{"formula": "CaF2 (Fm-3m, powder, fluorite, 303 K)", "source": "measured", "linear thermal expansion coefficient [10⁻⁶/K]": 18.43}
{"formula": "Th (α, 298 K)", "source": "measured", "linear thermal expansion coefficient [10⁻⁶/K]": 11.2}
{"formula": "Mn (complex bcc, 293 K)", "source": "measured", "linear thermal expansion coefficient [10⁻⁶/K]": 22}
{"formula": "W (bcc)", "source": "measured", "linear thermal expansion coefficient [10⁻⁶/K]": 4.45}
{"formula": "ZrB2 (ceramic, mean up to the given temperature)", "source": "measured", "linear thermal expansion coefficient [10⁻⁶/K]": 7}
{"formula": "U0.96Pu0.04O2 (Fm-3m, fluorite)", "source": "measured", "linear thermal expansion coefficient [10⁻⁶/K]": 10.15}
{"formula": "AgCl (cubic)", "source": "measured", "linear thermal expansion coefficient [10⁻⁶/K]": 30}
{"formula": "YBa2Cu4O8 (along b, 293 K)", "source": "measured", "linear thermal expansion coefficient [10⁻⁶/K]": 8}